{"formula": "HfO2 (monoclinic, 273 to 673 K)", "source": "measured", "linear thermal expansion coefficient [10⁻⁶/K]": 6.5}
{"formula": "CaAl12O19 (P63/mmc, magnetoplumbite, 293 to 1273 K)", "source": "measured", "linear thermal expansion coefficient [10⁻⁶/K]": 8}
{"formula": "C (Fd-3m, diamond, 273 to 373 K)", "source": "measured", "linear thermal expansion coefficient [10⁻⁶/K]": 1.3}
{"formula": "Cr3C2 (Pnma, orthorhombic D5_10 type, 298 to 773 K)", "source": "measured", "linear thermal expansion coefficient [10⁻⁶/K]": 8}